Laboratory data

Na (Im-3m, bcc, 273 to 323 K) by measurement -> volume thermal expansion coefficient 216 10⁻⁶/K
EuBa2Cu3O6.64 (powder, 182 to 293 K) by measurement -> volume thermal expansion coefficient 28 10⁻⁶/K
(Mg0.91Fe0.09)2SiO4 (Fd-3m, ringwoodite, thermal pressure fit to high-pressure data, Anderson gold pressure scale, 300 K) by measurement -> volume thermal expansion coefficient 25 10⁻⁶/K
Al (600 K) by measurement -> volume thermal expansion coefficient 85 10⁻⁶/K
H3PO4 (78 to 195 K) by measurement -> volume thermal expansion coefficient 190 10⁻⁶/K
KAlSi3O8 (sanidine) by measurement -> volume thermal expansion coefficient 14 10⁻⁶/K
Na (240 K) by measurement -> volume thermal expansion coefficient 203 10⁻⁶/K
Au (273 to 373 K) by measurement -> volume thermal expansion coefficient 44 10⁻⁶/K
CaLa4(SiO4)3O (apatite, 298 to 1253 K) by measurement -> volume thermal expansion coefficient 26 10⁻⁶/K
PbWO4 (I41/a, PbWO4-I, scheelite type, 100 to 200 K) by measurement -> volume thermal expansion coefficient 40 10⁻⁶/K
Ni (298 K) by measurement -> volume thermal expansion coefficient 39 10⁻⁶/K
Pb (160 K) by measurement -> volume thermal expansion coefficient 80 10⁻⁶/K
SrZrO3 (perovskite, 293 to 973 K) by measurement -> volume thermal expansion coefficient 30 10⁻⁶/K
Fe2O3 (hematite, 298 K) by measurement -> volume thermal expansion coefficient 33 10⁻⁶/K
PbCl2 (273 to 323 K) by measurement -> volume thermal expansion coefficient 90 10⁻⁶/K
CaMgSiO4 (monticellite, 293 to 673 K) by measurement -> volume thermal expansion coefficient 34 10⁻⁶/K
Ca2Al2SiO7 (gehlenite, 298 K) by measurement -> volume thermal expansion coefficient 23 10⁻⁶/K
Mg2SiO4 (olivine, 298 K) by measurement -> volume thermal expansion coefficient 26 10⁻⁶/K
CsI (Pm-3m, bcc, 300 K) by measurement -> volume thermal expansion coefficient 138 10⁻⁶/K
Ho5Co6Sn18 (I41/acd, polycrystal, Tb5Rh6Sn18 type, 295 to 753 K) by measurement -> volume thermal expansion coefficient 33 10⁻⁶/K
C60 (average, both below and above the 261 K transition) by measurement -> volume thermal expansion coefficient 62 10⁻⁶/K
Al6Si2O13 (mullite, 71.2% Al2O3, 28.6% SiO2, 573 to 1173 K) by measurement -> volume thermal expansion coefficient 17 10⁻⁶/K
Sn (tetragonal, approximate, 423 K) by measurement -> volume thermal expansion coefficient 80 10⁻⁶/K
KMg3(Si3Al)O10F2 (C2/m, fluor-phlogopite, mean, above 400 C) by measurement -> volume thermal expansion coefficient 31 10⁻⁶/K
Mg0.9Fe0.1SiO3 (perovskite, 100 to 250 K) by measurement -> volume thermal expansion coefficient 16 10⁻⁶/K
CaMgSi2O6 (diopside) by measurement -> volume thermal expansion coefficient 32 10⁻⁶/K
NaCl (125 K) by measurement -> volume thermal expansion coefficient 88 10⁻⁶/K
NbO2 (tetragonal) by measurement -> volume thermal expansion coefficient 14 10⁻⁶/K
BeCl2 (293 to 423 K) by measurement -> volume thermal expansion coefficient 113 10⁻⁶/K
HfO2 (300 K) by measurement -> volume thermal expansion coefficient 16 10⁻⁶/K
Th (200 K) by measurement -> volume thermal expansion coefficient 30 10⁻⁶/K
Mg2SiO4 (olivine) by measurement -> volume thermal expansion coefficient 25 10⁻⁶/K